- GaSb (cubic, 298 K): zone-centre TO phonon (experimental) 224 cm⁻¹
- ZnO (powder, wurtzite, E1, 298 K): zone-centre TO phonon (experimental) 413 cm⁻¹
- SiC: zone-centre TO phonon (experimental) 790 cm⁻¹